Measured properties

In the laboratory, CuCN (298 K) shows a heat capacity of 61.04 J/(mol K).